Reported measurements

composition, source, density [g/cm³]
Yb2(SO4)3(H2O)8 (298 K), measured, 3.3
"Sc2(SO4)3 (R-3, powder, rhombohedral)", measured, 2.575
"Pt (specific gravity, native platinum)", measured, 21.45
"Pr (Im-3m, β (bcc), high-temperature phase, stable above 798 C)", measured, 6.64
FeS2, measured, 4.98
Sb (273 K), measured, 6.65
BaB2O4 (β), measured, 3.849
Mn3C, measured, 7.53